Reported measurements

| composition | ordered moment [μB], experimental |
|---|---|
| NdNiO3 (Pnma, perovskite, approximate value, for Ni) | 0.9 |
| Nd2Mo2O7 (pyrochlore, approximate, for Mo) | 1.2 |
| Fe1.77Ge (hexagonal, Fe II site, for Fe) | 1.1 |
| UPdSn (P63mc, GaGeLi type, approximate value, for U) | 2 |